Ni0.802Fe0.168W0.031 (W-Permalloy, converted from wt.%) | experimental | Curie temperature 414 °C
Ni0.67Fe0.33 (fcc, maximum in Ni-Fe system, about 68% Ni by weight) | experimental | Curie temperature 612 °C